Measured properties

CdTe (polycrystal, at 1000 nm, Irtran 6, 293 K) was studied experimentally, and its refractive index equals 2.838. As measured, MgF2 (at 750 nm, along c) is found to have a refractive index of 1.387. As measured, ZnSe (at 3390 nm) is found to have a refractive index of 2.44. As measured, MnFe4(PO4)3(OH)5 (Cmcm, at 589 nm, frondelite, natural crystal, Sapucaia, middle principal value) is found to have a refractive index of 1.88. CaC2 was studied experimentally, and its refractive index equals 1.75. CaCo(AsO4)(OH) (P212121, at 589 nm, cobaltaustinite, least principal value) was studied experimentally, and its refractive index equals 1.777. Ni (at 540 nm) was studied experimentally, and its refractive index equals 1.85. Fe0.55Cu0.45SO4(H2O)5 (P-1, at 589 nm, siderotil, least principal value) was studied experimentally, and its refractive index equals 1.515. As measured, Lu1.8Y0.2SiO5 (Ce-doped) is found to have a refractive index of 1.81. As measured, KCdF3 (at 589 nm) is found to have a refractive index of 1.46. As measured, Co(NH3)3(NO2)3 (second of two listed entries, least principal value) is found to have a refractive index of 1.726. PrP5O14 (P21/c, monoclinic I) was studied experimentally, and its refractive index equals 1.65. As measured, Sr2SiO4 (at 486.1 nm, middle principal value) is found to have a refractive index of 1.744. As measured, LiNbO3 (at 600 nm) is found to have a refractive index of 2.29. As measured, MgSO4(H2O)7 (at 589 nm, epsomite, single listed value for anisotropic crystal) is found to have a refractive index of 1.45. Ba5(PO4)3F (at 589 nm, along c) was studied experimentally, and its refractive index equals 1.665. As measured, Ca10(PO4)6F2 (at 589 nm, apatite, along c) is found to have a refractive index of 1.629. As measured, KI (at 1064 nm) is found to have a refractive index of 1.638. TiO2 (film, approximate, at midpoint of transparency range) was studied experimentally, and its refractive index equals 2.45. As measured, Mg(B3O5)2 (at 589 nm, greatest principal value) is found to have a refractive index of 1.504. Al2O3 (approximate) was studied experimentally, and its refractive index equals 1.75. As measured, CaSO4(H2O)2 (monoclinic, single value listed) is found to have a refractive index of 1.521. Ca2H2Si2O7(H2O) (Fdd2, at 589 nm, suolunite, least principal value) was studied experimentally, and its refractive index equals 1.61. Al2SiO5 (andalusite, red light, natural mineral, greatest principal value) was studied experimentally, and its refractive index equals 1.643. As measured, GaAs (at 826.6 nm) is found to have a refractive index of 3.67. As measured, NH3OHAl(SO4)2(H2O)12 (at 589 nm, alum) is found to have a refractive index of 1.4642. NaTh2(PO4)3 (Cc, white light, greatest principal value, 297 K) was studied experimentally, and its refractive index equals 1.745. As measured, Al2O3 (at 589 nm, polymorph with mixed 4- and 6-coordinate Al) is found to have a refractive index of 1.696. As measured, Fe2Al2(UO2)2(PO4)4(SO4)(OH)2(H2O)18 (at 589 nm, coconinoite, least principal value) is found to have a refractive index of 1.55. As measured, K2Cr2O7 (at 589 nm, middle principal value) is found to have a refractive index of 1.742. As measured, ZnTe (at 569 nm, cubic (-43m)) is found to have a refractive index of 3.111. As measured, Na (film, at 365 nm, 298 K) is found to have a refractive index of 0.042.